Bandgap
- Pd₃P: 0 eV
- CePdIn: 0 eV